compound & method & density [g/cm³] \\
\hline
ZrO(OH)2 & experiment & 3.25 \\
KBr (773 K) & experiment & 2.56 \\
C (Fd-3m, diamond) & experiment & 3.518 \\
CaAl2Si2O8 (anorthite, average specific gravity of natural mineral) & experiment & 2.73 \\
Ca(ClO)2(Ca(OH)2)2 (hexagonal) & experiment & 2.1 \\
Fe2.4Ti0.6O4 (titanomagnetite) & experiment & 4.939 \\
KNa3Si4Al4O16 (P63, nepheline) & experiment & 2.6 \\
PbWO4 & experiment & 8.2 \\
KNO3 (273 K) & experiment & 2.1126 \\
KInSnS4 (hexagonal, calculated from X-ray cell) & experiment & 3.249 \\
BaGa2As2 (calculated from X-ray cell, 200 K) & experiment & 5.53 \\
TaI5 (orthorhombic, calculated from X-ray cell) & experiment & 5.809 \\
Li2B4O7 (I41cd, diomignite, natural mineral, directly measured) & experiment & 2.44 \\
CaI10(H2O)7 (P-1) & experiment & 3.45 \\
La (one allotrope, not named, 293 K) & experiment & 6.15 \\
AlN (P63mc, X-ray density) & experiment & 3.262 \\
FeS2 (Pnnm, marcasite, specific gravity) & experiment & 4.89 \\
Co (P63/mmc, hcp, 298 K) & experiment & 8.84 \\
Cu3In5Se9 & experiment & 5.568 \\
Fe3N & experiment & 7.353 \\
Al2(OH)6(H2O) (scarbroite, monoclinic) & experiment & 2.21 \\
KNO3 (niter) & experiment & 2.11 \\
BaCO3 (specific gravity 60/60 F, 289 K) & experiment & 4.29 \\
Al2O3 (corundum, specific gravity, mineral, rounded) & experiment & 4 \\
EuI2 (monoclinic, 298 K) & experiment & 5.5 \\
Cu(UO2)2(PO4)2(H2O)12 (I4/mmm, torbernite, calculated from X-ray cell for 12 H2O) & experiment & 3.28 \\
S (R-3, rhombohedral, X-ray density, 298 K) & experiment & 2.2092 \\
CsI & experiment & 4.5 \\
PbCO3 (Pnma, cerussite) & experiment & 6.574 \\
Ag2CrO4 (298 K) & experiment & 5.62 \\
Ni3N2 (prepared by cathode sputtering in N2) & experiment & 6 \\
SiO2 (amorphous, fused quartz, 273 K) & experiment & 2.201 \\